Experimental results

Measurements on SiC (bulk value) yield a Poisson's ratio of 0.19. By experiment, one obtains for C (Fd-3m, diamond, -S12/S11, from single-crystal elastic constants, along [100], 298 K) a Poisson's ratio of 0.1. By experiment, one obtains for B4C a Poisson's ratio of 0.18. Measurements on CoO (polycrystal, 298 K) yield a Poisson's ratio of 0.33. Measurements on Ti (polycrystal, hcp) yield a Poisson's ratio of 0.321. By experiment, one obtains for MnO (isotropic aggregate average, 500 K) a Poisson's ratio of 0.307. By experiment, one obtains for As2Se3 (amorphous, glass) a Poisson's ratio of 0.288. By experiment, one obtains for SiC (ceramic, sintered, 1673 K) a Poisson's ratio of 0.156. Measurements on Al2O3 (ceramic, 99.9% purity, 293 K) yield a Poisson's ratio of 0.22. Measurements on Cu (polycrystal, electrolytic tough pitch copper, 298 K) yield a Poisson's ratio of 0.33. By experiment, one obtains for SiC (ceramic, hot pressed, grade SiC-N) a Poisson's ratio of 0.171. Measurements on Gd2O3 (1273 K) yield a Poisson's ratio of 0.267. Measurements on MgO (Fm-3m, rock salt, from stiffness constants, along [100]) yield a Poisson's ratio of 0.23. Measurements on CsCl (Pm-3m, CsCl type, Hill average from single-crystal constants, 298 K) yield a Poisson's ratio of 0.266. Measurements on Ni (polycrystal, drawn rod) yield a Poisson's ratio of 0.309. Measurements on HfC (298 K) yield a Poisson's ratio of 0.18. Measurements on Ar (solid, Hill average of single-crystal elastic constants, 76.8 K) yield a Poisson's ratio of 0.261. Measurements on Au (form of sample not known) yield a Poisson's ratio of 0.42. By experiment, one obtains for Au (fcc, tension along [100], derived from measured elastic constants, along [100], 298 K) a Poisson's ratio of 0.46. Measurements on Al2O3 (α) yield a Poisson's ratio of 0.23. By experiment, one obtains for TiO2 (polycrystal, tetragonal, polycrystal average from single-crystal data, 293 K) a Poisson's ratio of 0.268. By experiment, one obtains for Pt75P25 (amorphous, 293 K) a Poisson's ratio of 0.43. Measurements on Si3N4 (ceramic, hot isostatically pressed) yield a Poisson's ratio of 0.28. By experiment, one obtains for K (Im-3m, polycrystal, bcc, derived from measured elastic moduli) a Poisson's ratio of 0.35.